- GdCu5 (helimagnetic-like structure): magnetic order (experimental) antiferromagnetic
- RbNiF3 (6H): magnetic order (experimental) ferrimagnetic
- (Bi0.29Sb0.71)1.89V0.11Te3 (film, V-doped thin film, at 25 mK): magnetic order (experimental) ferromagnetic
- La0.7Sr0.3MnO3 (film, epitaxial on SrTiO3, nearly isotropic lattice, metallic): magnetic order (experimental) ferromagnetic
- ErCu2Si2: magnetic order (experimental) antiferromagnetic
- Cu2MnSn (Heusler, atomically ordered state): magnetic order (experimental) ferromagnetic
- FeF3 (rhombohedral, G-type): magnetic order (experimental) antiferromagnetic
- Co (film, sputtered 360 A film on Cu/Ti/Si): magnetic order (experimental) ferromagnetic